- AlN (ceramic, 170 W/mK grade): thermal conductivity (lab-measured) 170 W/(m K)
- Al2O3 (polycrystal, 600 K): thermal conductivity (lab-measured) 15.8 W/(m K)
- Sb2Te3 (rhombohedral, In doped, along c, 298 K): thermal conductivity (lab-measured) 2.4 W/(m K)
- BiCuSeO (P4/nmm, ZrCuSiAs type, undoped, 298 K): thermal conductivity (lab-measured) 0.6 W/(m K)
- Ta (973 K): thermal conductivity (lab-measured) 61 W/(m K)
- SiO2 (quartz, in the basal plane, 323 K): thermal conductivity (lab-measured) 5.6 W/(m K)
- Cu (electrolytic tough pitch, commercial purity): thermal conductivity (lab-measured) 391 W/(m K)
- Mo (373 K): thermal conductivity (lab-measured) 135.1 W/(m K)
- Mg (77 K): thermal conductivity (lab-measured) 200 W/(m K)
- BN (1475 K): thermal conductivity (lab-measured) 22.7 W/(m K)
- Bi2S3 (polycrystal, undoped, spark plasma sintered, total, 323 K): thermal conductivity (lab-measured) 0.92 W/(m K)
- Cs8Cd4Sn42 (clathrate-I, 298 K): thermal conductivity (lab-measured) 1 W/(m K)
- Nb (400 K): thermal conductivity (lab-measured) 51.7 W/(m K)
- Yb2Zr2O7 (Fm-3m, ceramic, fluorite, corrected for 2-5% porosity, 873 K): thermal conductivity (lab-measured) 1.63 W/(m K)
- Lu2O3 (Ia-3, bixbyite, undoped, 303 K): thermal conductivity (lab-measured) 12.5 W/(m K)
- IrSb3 (Im-3, polycrystal, skutterudite, hot-pressed, 298 K): thermal conductivity (lab-measured) 20 W/(m K)
- Bi (273 to 373 K): thermal conductivity (lab-measured) 8.4 W/(m K)
- Si (Fd-3m, diamond cubic, 298 K): thermal conductivity (lab-measured) 141 W/(m K)
- Ni (1500 K): thermal conductivity (lab-measured) 82.6 W/(m K)
- ZnS (polycrystal, sphalerite, 298 K): thermal conductivity (lab-measured) 12.7 W/(m K)
- Cd (298 K): thermal conductivity (lab-measured) 93 W/(m K)
- BeO (ceramic, variable material, about 175 lb/ft3 density, 297 K): thermal conductivity (lab-measured) 208 W/(m K)
- NaCl (Fm-3m, 500 K): thermal conductivity (lab-measured) 4 W/(m K)
- Sn (white, 293 K): thermal conductivity (lab-measured) 65.7 W/(m K)